Values from experiment

Experiment gives MnP a formation enthalpy of -113 kJ/mol. Experiments find that FeS2 (marcasite, 298 K) has a formation enthalpy of -169.5 kJ/mol. Experiment gives V2O3 (rhombohedral, 298 K) a formation enthalpy of -1219.6 kJ/mol. Experiments find that HfO2 (298 K) has a formation enthalpy of -1118 kJ/mol. Experiments find that TiN (film, fcc, 298 K) has a formation enthalpy of -336.88 kJ/mol. Experiment gives Mn5Si3 a formation enthalpy of -230.1 kJ/mol. Experiment gives N2O5 (solid, 298 K) a formation enthalpy of -43.1 kJ/mol. Experiments find that Cu2S (from orthorhombic sulfur, 298 K) has a formation enthalpy of -82 kJ/mol. Experiment gives BN (298 K) a formation enthalpy of -254.4 kJ/mol. Experiments find that PbCrO4 (monoclinic) has a formation enthalpy of -915 kJ/mol. Experiment gives CsOH (298 K) a formation enthalpy of -406.5 kJ/mol. Experiments find that CaF2 (298 K) has a formation enthalpy of -1229 kJ/mol. Experiment gives RbCl (298 K) a formation enthalpy of -430.8 kJ/mol. Experiment gives NiSb (NiAs type, 298 K) a formation enthalpy of -66.2 kJ/mol. Experiments find that SF4BF3 (298 K) has a formation enthalpy of -2025 kJ/mol. Experiments find that ScCl3 (hexagonal, 298 K) has a formation enthalpy of -925.1 kJ/mol.